formula & method & elastic constant C13 [GPa] \\
\hline
KH2PO4 (tetragonal) & experiment & 14.1 \\
SiO2 (quartz) & experiment & 12.8 \\
NaAlSi2O6 (jadeite, 298 K) & experiment & 71 \\
CaCO3 (R-3c, calcite, 423 K) & experiment & 51.31 \\
Si3N4 (P63/m, β, gas-pressure sintered polycrystal, single-crystal constants derived from X-ray elastic constants via Kröner model) & experiment & 138 \\
Lu & experiment & 28 \\
Li2GeO3 (orthorhombic, 293 K) & experiment & 42 \\
Ba3B6O12 (β, 298 K) & experiment & 49.4 \\
NaNH4SeO4(H2O)2 (orthorhombic, 293 K) & experiment & 11.1 \\
SiC (hexagonal (4H, 6H), one value given for both 4H and 6H) & experiment & 56 \\
Mg2SiO4 (forsterite, 1200 K) & experiment & 59.4 \\
FeSiO3 (ferrosilite, 298 K) & experiment & 72 \\
Al2O3 (R-3c, corundum, 298 K) & experiment & 113 \\
Be (P63/mmc, hcp, 298 K) & experiment & 14 \\
LiNbO3 & experiment & 75.2 \\
Mg (hexagonal, adiabatic, 298 K) & experiment & 21.7 \\
H2O (P63/mmc, ice Ih, isothermal, corrected from adiabatic data, 257 K) & experiment & 5.51 \\
PbMoO4 (tetragonal, 293 K) & experiment & 50.7 \\
CaWO4 (293 K) & experiment & 50.4 \\
Fe2SiO4 (700 K) & experiment & 94.9 \\
CaCO3 (R-3c, calcite, 298 K) & experiment & 53.4 \\
Sn & experiment & 44 \\
Te (P3121, trigonal, adiabatic) & experiment & 25 \\
Ti (hexagonal, adiabatic, 298 K) & experiment & 69 \\